Laboratory data

formula, source, effective paramagnetic moment [μB]
"KMnF3 (from Curie-Weiss region, for Mn)", measured, 5.94
"EuZn2As2 (polycrystal, Curie-Weiss fit, 10-300 K, for Eu)", measured, 7.1
SmPt2Si2 (for Sm), measured, 0.7
U(In0.4Sn0.6)3 (for U), measured, 2.5
"Mn2O3 (β (braunite), for Mn)", measured, 4.9
"CeRhSi3 (BaNiSn3 type, for Ce)", measured, 2.62
"Ni0.0334Mg0.9666O (powder, rock-salt, high-surface-area powder outgassed at 800 C, temperature-independent term subtracted, for Ni, 77 to 373 K)", measured, 3.59
"Mn0.02Ag0.98 (spin-glass alloy, clusters may enhance moment, for Mn)", measured, 6.5
"K2CoFe(CN)6 (from susceptibility at one temperature, for Co, 293 K)", measured, 4.9
"Bi10Co16O38 (I23, powder, gamma-Bi2O3 type, for Co)", measured, 4.5
"NiF2 (fit above 75 K, for Ni)", measured, 3.27
"Er (P63/mmc, hcp, for Er, 298 K)", measured, 9.9
"NpBe13 (Fm-3c, NaZn13 type, one of two Curie-Weiss regions, break at 70 K, for Np)", measured, 2.76
"EuOs4As12 (Im-3, filled skutterudite, for Eu)", measured, 7.29
"CsTi(SO4)2(H2O)12 (alum, large anisotropy, for Ti, 300 K)", measured, 1.8
"ReF5 (from susceptibility at T, no Weiss correction, for Re, 105 K)", measured, 0.95